Q: What standard entropy has been measured for MoO2 (monoclinic, 298 K)?
A: 46.4 J/(mol K).

Task: give the experimental result for ThN (cubic, 298 K).
Answer: standard entropy 57.3 J/(mol K)

Task: give the experimental result for CaCl2 (298 K).
Answer: standard entropy 113.8 J/(mol K)

Q: What standard entropy has been measured for NbO (298 K)?
A: 48.1 J/(mol K).

Q: What standard entropy has been measured for Ca3Al2(OH)12 (hydrogarnet, 298 K)?
A: 419 J/(mol K).

Task: give the experimental result for NiSO4 (orthorhombic, 298 K).
Answer: standard entropy 104 J/(mol K)

Q: What standard entropy has been measured for TiC (298.15 K)?
A: 24.229 J/(mol K).

Task: give the experimental result for AgBr (cubic, 298 K).
Answer: standard entropy 107 J/(mol K)

Q: What standard entropy has been measured for Hf (298 K)?
A: 43.6 J/(mol K).

Q: What standard entropy has been measured for FePO4(H2O)2 (strengite)?
A: 171.1 J/(mol K).

Q: What standard entropy has been measured for V (Im-3m, bcc, 298.15 K)?
A: 28.91 J/(mol K).

Q: What standard entropy has been measured for CaMg(CO3)2 (dolomite, 298 K)?
A: 156 J/(mol K).

Q: What standard entropy has been measured for BeSO4 (alpha)?
A: 77.99 J/(mol K).

Task: give the experimental result for NiF2 (298 K).
Answer: standard entropy 73.7 J/(mol K)

Task: give the experimental result for In2Te (orthorhombic, 298 K).
Answer: standard entropy 156.9 J/(mol K)

Task: give the experimental result for CdCl2 (298 K).
Answer: standard entropy 118 J/(mol K)

Q: What standard entropy has been measured for NH4NO3 (orthorhombic, 298 K)?
A: 151.1 J/(mol K).

Task: give the experimental result for PbI2 (298.15 K).
Answer: standard entropy 174.84 J/(mol K)

Task: give the experimental result for HfN (cubic, 298 K).
Answer: standard entropy 45.2 J/(mol K)

Q: What standard entropy has been measured for Tl2SeO4 (298.15 K)?
A: 214.4 J/(mol K).

Q: What standard entropy has been measured for TiBr2 (298 K)?
A: 120 J/(mol K).

Task: give the experimental result for PbO (298 K).
Answer: standard entropy 65.24 J/(mol K)

Q: What standard entropy has been measured for Cs3PuCl6 (derived from reaction data, 298.15 K)?
A: 454.93 J/(mol K).

Q: What standard entropy has been measured for CsClO4 (298 K)?
A: 175.3 J/(mol K).

Q: What standard entropy has been measured for Al23N5O27 (γ, 298.15 K)?
A: 614.4 J/(mol K).

Task: give the experimental result for UO3 (α, 298.15 K).
Answer: standard entropy 99.4 J/(mol K)

Task: give the experimental result for KBF4 (298 K).
Answer: standard entropy 130 J/(mol K)

Q: What standard entropy has been measured for Mg (298.15 K)?
A: 32.67 J/(mol K).

Task: give the experimental result for OsO4 (C2, monoclinic, 298 K).
Answer: standard entropy 143.9 J/(mol K)

Task: give the experimental result for In2S3 (298 K).
Answer: standard entropy 163.7 J/(mol K)

Task: give the experimental result for Ru (P63/mmc, hcp, 298 K).
Answer: standard entropy 28.53 J/(mol K)

Task: give the experimental result for Na2SO4 (298 K).
Answer: standard entropy 146 J/(mol K)